- Si (donor, substitutional, for Sb): defect level below the conduction band (measured) 0.043 eV